Measured properties

- SiO2 (low (α) tridymite, monoclinic): unit cell (experimental) a = 18.54 Å, b = 5.01 Å, c = 25.79 Å
- Ni24.75Co24.75Fe24.75Cr24.75Pd1 (Fm-3m, fcc, 298 K): unit cell (experimental) a = 3.58 Å
- CaB2Si2O8 (constant term of fit to thermal expansion data, at T = 0 of unstated scale): unit cell (experimental) a = 8.04 Å, b = 7.73 Å, c = 8.76 Å
- La0.5Ca0.5MnO3 (orthorhombic perovskite, Pnma, 298 K): unit cell (experimental) a = 5.42 Å, b = 7.64 Å, c = 5.43 Å
- Ni6Fe2(OH)16SO4(H2O)4 (R-3m, honessite): unit cell (experimental) a = 3.08 Å, c = 26.71 Å
- HgSn6 (P6/mmm, A_f type): unit cell (experimental) a = 3.21 Å, c = 2.98 Å
- K4SnSe4 (orthorhombic): unit cell (experimental) a = 14.71 Å, b = 10.32 Å, c = 8.25 Å
- BAsO4 (high-pressure trigonal, quartz type): unit cell (experimental) a = 4.56 Å, c = 10.33 Å
- NaAlSi0.375Ge0.625 (P4/nmm, anti-PbFCl type): unit cell (experimental) a = 4.14 Å, c = 7.4 Å
- Cu4SnS4 (β, orthorhombic): unit cell (experimental) b = 7.68 Å
- LiCo0.5Mn1.5O4 (spinel): unit cell (experimental) a = 8.16 Å
- CaB6 (cubic): unit cell (experimental) a = 4.15 Å
- KBaXeNaO6 (Fm-3m, powder, double perovskite): unit cell (experimental) a = 8.32 Å
- Cu4PbBiFeS6 (miharaite): unit cell (experimental) b = 12 Å
- VO2 (P42/mnm, rutile, high-temperature metallic phase): unit cell (experimental) a = 4.55 Å, c = 2.86 Å
- Na2SO4 (powder, orthorhombic, PDF card 37-1465): unit cell (experimental) a = 9.82 Å, b = 12.31 Å, c = 5.86 Å
- InBO3 (R-3c, calcite type (NaNO3 structure), hexagonal cell): unit cell (experimental) c = 15.45 Å
- Tl2Sn2S3 (monoclinic): unit cell (experimental) a = 13.89 Å, b = 7.74 Å, c = 7.27 Å
- Tl2Ba2CaCu2O8 (Tl-2212, tetragonal): unit cell (experimental) c = 29.26 Å
- Li0.12Na0.88TaO3 (ceramic, orthorhombic Pbnm, initial ceramic): unit cell (experimental) a = 5.48 Å, b = 5.49 Å, c = 7.75 Å
- Sr2TiO4 (powder, tetragonal layered perovskite, from SrCO3 + TiO2, annealed 1100 C): unit cell (experimental) a = 3.88 Å, c = 12.59 Å
- La12Pd93.09B31.75: unit cell (experimental) a = 11.76 Å, b = 10.58 Å, c = 16.07 Å
- Mo5Si3 (I4/mcm, W5Si3 type): unit cell (experimental) a = 9.65 Å, c = 4.91 Å
- Rb2CdSn2S6 (monoclinic): unit cell (experimental) a = 7.03 Å, b = 13.7 Å, c = 7.41 Å